Laboratory data

Experiment gives BiOBr (powder, absorption edge, nanosheets 20-30 nm thick, UV-Vis diffuse reflectance, 298 K) an optical gap of 2.8 eV.
Experiments find that TiO2 (photocatalyst material) has an optical gap of 3.2 eV.
Experiment gives YBa2Cu3O6.1 (charge-transfer gap excitation, approximate, reflectivity spectrum, in the basal plane, 298 K) an optical gap of 1.7 eV.
Experiment gives ZnO (film, Sc-doped (2% Sc2O3 target), sputtered at 100 C, optical transmittance) an optical gap of 3.0 eV.
Experiments find that Zn0.93Co0.07O (film, direct, nominal 7% Co doping, UV-Vis Tauc plot) has an optical gap of 3.1 eV.
Experiment gives LiSrBO3 (powder, sol-gel phosphor host, Gd-doped samples studied, diffuse reflectance) an optical gap of 5.8 eV.
Experiments find that Cr(OH)3 (film, anodic passive film on chromium, photocurrent spectroscopy) has an optical gap of 2.4 eV.
Experiment gives AgIn(MoO4)2 (powder, hydrothermal nanosheets, from absorption edge, UV-vis diffuse reflectance) an optical gap of 2.2 eV.
Experiment gives CdO (film, direct, chemical bath deposited, sample Z) an optical gap of 2.0 eV.
Experiment gives Bi2S2.96Cl0.04 (polycrystal, orthorhombic, Cl-doped, 0.5 mL HCl in synthesis, Kubelka-Munk optical absorption) an optical gap of 1.4 eV.
Experiment gives Ag2Cu2O3 (film, direct, nanocrystalline single-phase sputtered film, Tauc plot) an optical gap of 1.9 eV.
Experiments find that EuTe (Fm-3m, 4f-5d edge, optical spectroscopy) has an optical gap of 2.0 eV.
Experiment gives ZnIn2S4 (powder, indirect, Kubelka-Munk plot, stacked nanosheets, UV-vis diffuse reflectance) an optical gap of 2.4 eV.
Experiment gives ZnO (P63mc, film, wurtzite, direct, iodine-doped, 6 at.% I in bath, annealed at 450 C in air, Tauc plot, 298 K) an optical gap of 3.1 eV.
Experiment gives Bi4O5I2 (monoclinic, previously reported value) an optical gap of 2.2 eV.
Experiment gives MoSe2 (film, indirect, (alpha h nu)^1/2 plot, optical absorption Tauc plot, 298 K) an optical gap of 1.2 eV.
Experiment gives Bi6As40S54 (amorphous, film, Tauc plot) an optical gap of 2.1 eV.
Experiment gives GaAs (amorphous, film, flash-evaporated, as-deposited) an optical gap of 1.1 eV.
Experiments find that CuTeI (spectral reflectance, 298 K) has an optical gap of 1.4 eV.
Experiment gives CaSiN2 (F23, powder, cubic) an optical gap of 3.4 eV.
Experiments find that InSb (photon energy where absorption coefficient is 100 cm-1, 298 K) has an optical gap of 0.2 eV.
Experiment gives Cu5Sn2S7 (film) an optical gap of 1.4 eV.
Experiments find that Bi2O3 (film, polycrystalline film, optical absorption, 300 K) has an optical gap of 2.9 eV.
Experiment gives Na0.855K0.045Ba0.1Nb0.9Ti0.1O3 (ceramic, UV-visible) an optical gap of 3.4 eV.